The valence and conduction bands of Na₄MgSi₂Se₆ are separated by approximately 2.85 eV.

It takes approximately 1.59 eV to lift an electron across the band gap of KCeSe₄.